With a gap of 1.64 eV, Pb2As2S5 is a semiconductor.

$E_g$(K2SnAs2S6) = 1.89 eV.